{"formula": "CsI (CsCl structure, from single-crystal elastic constants, 298 K)", "source": "measured", "bulk modulus [GPa]": 12.9}
{"formula": "Tb (hcp)", "source": "measured", "bulk modulus [GPa]": 40.7}
{"formula": "Ru (298 K)", "source": "measured", "bulk modulus [GPa]": 303}
{"formula": "MgO (adiabatic, from single-crystal elastic constants, 300 K)", "source": "measured", "bulk modulus [GPa]": 154.9}
{"formula": "PbTe (equation-of-state fit, K' fixed at 4)", "source": "measured", "bulk modulus [GPa]": 45.6}
{"formula": "Si (Fd-3m, diamond, from stiffness constants)", "source": "measured", "bulk modulus [GPa]": 97.83}
{"formula": "Ni (80 K)", "source": "measured", "bulk modulus [GPa]": 187.2}
{"formula": "Al2O3 (R-3c, α-Al2O3, adiabatic, Hill average of single-crystal constants, 300 K)", "source": "measured", "bulk modulus [GPa]": 248}